Energy gap
- LiGaSiS4: 4.11 eV
- Mn15Si26: 0.7 eV